compound	linear thermal expansion coefficient (experimental) [10⁻⁶/K]
Gd (changes rapidly with temperature near here, 313 K)	4
PrN	13
Cu (electrolytic, 99.95% Cu, 293 K)	16.8
MgO (900 K)	14.55
HfB2 (hexagonal)	6.6
WSi2	8.12
Sc2(WO4)3 (powder, orthorhombic, intrinsic, from cell volume, 10 to 450 K)	-2.2
Mg (approximate value, near room temperature)	25.9
Se (P3121, trigonal, in the basal plane, 300 K)	69.8
Al (EC (electrical conductor) grade)	23
NaI (283 K)	45.1
Rb8Sn44 (powder, clathrate type I, 300 to 475 K)	16.66
Al2O3 (ceramic, commercial substrate grade)	6
Be (500 K)	15
Os (along a, 400 K)	4.3
Mg2Al4Si5O18 (ceramic, cordierite, bulk density 2.3 g/cm3, 0-1% water absorption, 298 to 673 K)	2.4